compound	shear modulus (experimental) [GPa]
Er (averaged experimental value referred to 0 K, 0 K)	31.19
Pd80Si20 (amorphous)	34.3